Values from experiment

| composition | thermal conductivity [W/(m K)], experimental |
|---|---|
| ZrSiO4 (I41/amd, zircon, 1473 K) | 4 |
| Si3N4 (ceramic, gas-pressure sintered 1900 °C 2 h, Yb2O3 + MgO additives, 298 K) | 87 |
| Be (323 K) | 178 |
| UO2 (O/U 2.00, 9.6% porosity, 1270 K) | 2.5 |
| Y2O3 (doped with 1 mol% Nd, 290 K) | 14 |
| CaWO4 | 4.6 |
| Au (273 to 373 K) | 305 |
| AgBr | 0.586 |